Values from experiment

- CdS (300 K): electron mass (experimental) 0.21 m_e